Measured properties

- TiSi2: density (experimental) 4.04 g/cm³
- Si (diamond, 293 K): density (experimental) 2.34 g/cm³
- ReSi: density (experimental) 13.077 g/cm³
- Be3Al2Si6O18 (beryl, flux-grown synthetic emerald, from specific gravity): density (experimental) 2.66 g/cm³
- Ag2Te (hessite): density (experimental) 8.4 g/cm³
- CsHgYSe3 (orthorhombic, calculated from X-ray cell, 153 K): density (experimental) 5.954 g/cm³
- Mn4Be3(SiO4)3S (helvine): density (experimental) 3.2 g/cm³
- MgAl2O4 (Fd-3m, spinel, specific gravity, natural mineral): density (experimental) 3.6 g/cm³
- YB6 (cubic): density (experimental) 3.7 g/cm³
- Pb(UO2)(TeO3)2 (P21/c, moctezumite): density (experimental) 7.25 g/cm³
- Mg2Al4Si5O18 (indialite, synthetic): density (experimental) 2.51 g/cm³
- KAl2(AlSi3O10)(OH)2 (muscovite, given as specific gravity): density (experimental) 2.8 g/cm³
- Yb(OH)3: density (experimental) 6.46 g/cm³
- CuGaS2 (I-42d, gallite, chalcopyrite type, from X-ray cell): density (experimental) 4.37 g/cm³
- Lu3Al5O12 (Ia-3d, garnet, Ce- or Pr-doped): density (experimental) 6.67 g/cm³
- MnTe (P63/mmc, α, NiAs type, 293 K): density (experimental) 6.08 g/cm³